Measured properties

## Tb (paramagnet to helical antiferromagnet)
Measured results
Néel temperature: 229 K

## PrBa2Cu3O6.44 (tetragonal, Pr sublattice ordering)
Measured results
Néel temperature: 9 K

## Co3B2O6
Measured results
Néel temperature: 30 K

## Cs3C60 (Pm-3n, A15, approximate)
Measured results
Néel temperature: 46 K